Laboratory data

In the laboratory, Cu0.951Zn0.049 (polycrystal, 350 K) shows a resistivity of 3.3 μΩ cm.

In the laboratory, Ag0.497Pd0.503 (100 K) shows a resistivity of 29 μΩ cm.